Experimental results

composition & method & magnetic anisotropy constant [MJ/m³] \\
\hline
Fe2O3 (maghemite (γ), 298 K) & experiment & -0.005 \\
Fe0.1Ni0.9 (473 K) & experiment & -0.0002 \\